Reported measurements

## NaBePO4 (at 589 nm, least principal value)
Experimental results
refractive index: 1.6

## LiK2P3O9(H2O) (P21/c, at 589 nm, greatest principal value)
Experimental results
refractive index: 1.5

## SrF2 (at 589 nm, 8-coordinate polymorph)
Experimental results
refractive index: 1.4

## PbMoO4 (at 589 nm, wulfenite, greatest principal value)
Experimental results
refractive index: 2.4

## ZnSe (at 10600 nm)
Experimental results
refractive index: 2.5

## CaMnSi2O6 (C2/c, at 589 nm, johannsenite, greatest principal value)
Experimental results
refractive index: 1.7

## Ca12Al14O33 (at 589 nm, mayenite)
Experimental results
refractive index: 1.6

## MgSiO3 (at 589 nm, clinoenstatite (monoclinic), synthetic, middle principal value)
Experimental results
refractive index: 1.7